composition, source, optical gap [eV]
"Ge15Sb5Te80 (amorphous, film, indirect, 750 nm thick, mainly amorphous, Tauc plot)", measured, 0.7
"Si (8.5e+13 carriers per cm³, n-type; energy where absorption is 10 cm-1, photothermal deflection spectroscopy)", measured, 1.1
"ZnO (powder, calcined at 1100 C, UV absorption)", measured, 3.2
"ZnTe (film, sputtered, substrate at 150 °C)", measured, 2.3
"TiO1.85C0.15 (film, C-doped TiO2, flame-oxidised Ti, absorption edge 535 nm)", measured, 2.3
"CuInS2 (chalcopyrite, direct)", measured, 1.5
"GaInO3 (C2/m, polycrystal, β-Ga2O3 type, electron-doped samples)", measured, 3.3
Mn2V2O7 (film), measured, 1.6
"CuTe2Cl (spectral reflectance, 298 K)", measured, 1.2
"ZnO (P63mc, film, wurtzite, Al-doped, 2.5 at.% Al, optical transmission)", measured, 3.3
"InGaZn2O5 (amorphous, film, nominal target composition, film Zn content differs, Tauc plot, 298 K)", measured, 3.0
"CuSCN (film, SILAR-grown, UV absorption)", measured, 3.7
"ZnO (P63mc, film, wurtzite, doped with 1 at.% Al, sputtered at 500 C, optical transmittance and reflectance)", measured, 3.3
As2Se3 (amorphous), measured, 2.0
"As2Se3 (crystalline, absorption energy)", measured, 2.1
"SnO2 (film, 7.5% Mg-doped, spin-coated, transmission Tauc plot)", measured, 3.7
"WO3 (amorphous, film, anodic film, non-direct transitions, photocurrent spectroscopy, 298 K)", measured, 3.0
"Si (amorphous, film, hydrogenated a-Si:H, Cat-CVD, about 1 um thick, Tauc plot)", measured, 1.8
"Cs2Cd3Te4 (direct allowed, extrapolated from alpha^2 plot, optical absorption)", measured, 2.5
In2O3 (film), measured, 3.6
"MoO3 (Pnma, film, α, orthorhombic, undoped, spray-pyrolysed polycrystalline film, direct-allowed extrapolation, Tauc plot)", measured, 3.3
BaTiO3 (UV-vis absorption), measured, 3.2
"SnS (film, orthorhombic, indirect, chemical bath deposited)", measured, 1.3
"Cr2O3 (film, 70 nm film spun from nanoparticle solution, annealed at 500 C, UV-vis spectroscopy)", measured, 3.1